Reported measurements

Researchers measured Na8Hg3 (Fm-3m, γ, Li3Bi type) and found that its unit cell is a = 7.674 Å.